Experiment gives Mg2Pb (Fm-3m, antifluorite, averaged value, semimetal, perpendicular to 111, heavy holes) a hole mass of 0.45 m_e. Experiments find that Ge (spherical band approximation, light holes) has a hole mass of 0.044 m_e. Experiments find that Ge (magnetic field along [111], unirradiated, heavy holes, 4.2 K) has a hole mass of 0.375 m_e. Experiments find that PbSe (Fm-3m, cubic, transverse) has a hole mass of 0.034 m_e. Experiments find that AlSb has a hole mass of 0.4 m_e. Experiment gives PbSe (L valleys, band curvature mass, longitudinal, 298 K) a hole mass of 0.095 m_e. Experiments find that LaCuOSe (film, 1.7e+21 carriers per cm³, Mg-doped, degenerate p-type, epitaxial film, 298 K) has a hole mass of 1.6 m_e. Experiments find that Hg0.839Cd0.161Te (density-of-states, heavy holes) has a hole mass of 0.35 m_e. Experiment gives PtSb2 (Pa-3, pyrite, least cyclotron mass, p-type, 1.3 to 4.2 K) a hole mass of 0.168 m_e. Experiments find that Si (Fd-3m, diamond, average over warped band, heavy holes) has a hole mass of 0.5 m_e. Experiments find that Sn (gray tin, diamond) has a hole mass of 0.195 m_e. Experiment gives CdTe (heavy hole, along [110], 1.5 K) a hole mass of 0.81 m_e. Experiment gives AlSb (zincblende, light holes) a hole mass of 0.12 m_e. Experiments find that CdSiP2 (I-42d, chalcopyrite) has a hole mass of 0.7 m_e. Experiment gives PbS (rock salt) a hole mass of 0.09 m_e. Experiment gives GaSb (F-43m, zincblende) a hole mass of 0.35 m_e. Experiment gives GaAs (300 K) a hole mass of 0.44 m_e. Experiment gives Mg2Sn (Fm-3m) a hole mass of 1.28 m_e. Experiments find that InAs (split-off band) has a hole mass of 0.14 m_e. Experiments find that Te (low temperature, small systematic error from permittivity used, in the basal plane) has a hole mass of 0.109 m_e. Experiment gives GaSb (298 K) a hole mass of 0.44 m_e. Experiment gives PbSe (low temperature, transverse) a hole mass of 0.034 m_e. Experiment gives GaN a hole mass of 1.5 m_e. Experiment gives ZnO (P63mc, wurtzite, valence bands v1 and v2) a hole mass of 0.59 m_e.